Laboratory data

## Li (Im-3m, bcc, for Li-Li)
Measured results
bond length: 3 Å

## Hg2.86AsF6 (within infinite Hg chains, for Hg-Hg)
Measured results
bond length: 2.64 Å

## Fe2SiO4 (Fd-3m, spinel, octahedral site, for Fe-O)
Measured results
bond length: 2.137 Å

## ZnO (P63mc, wurtzite, bond parallel to c axis, for Zn-O, along c)
Measured results
bond length: 1.992 Å

## SiO2 (coesite, for Si-O)
Measured results
bond length: 1.615 Å

## SeOF2(NbF5) (for Se-F)
Measured results
bond length: 1.68 Å

## Sr2P2O7 (average over nine O, Sr(2) site, for Sr-O)
Measured results
bond length: 2.6794 Å

## Na2Cr2O7 (P-1, β, bridging O, for Cr-O)
Measured results
bond length: 1.78 Å

## Na2Ru(NO)(OH)(NO2)4 (N of NO group, for Ru-N)
Measured results
bond length: 1.748 Å

## Cu(UO2)2(PO4)2(H2O)8 (meta-torbernite, shorter uranyl bond, second listed U site, for U-O)
Measured results
bond length: 1.8 Å

## In2O3 (cubic, Mn2O3 type, for In-O)
Measured results
bond length: 2.15 Å

## YNi2 (Fd-3m, C15 Laves, for Ni-Y)
Measured results
bond length: 2.98 Å

## CdI2 (CdX2 type (layered), for Cd-I)
Measured results
bond length: 2.989 Å

## Mn2O3 (Mn2O3 type, mean M-O distance, six-coordinate metal, for Mn-O)
Measured results
bond length: 2.01 Å

## LaFeO3 (orthorhombic perovskite, Fe-O1 bond, Ce-series sample, for Fe-O)
Measured results
bond length: 2.0081 Å

## Fe2SiO4 (Fd-3m, ringwoodite (γ, spinel), for Fe-O)
Measured results
bond length: 2.137 Å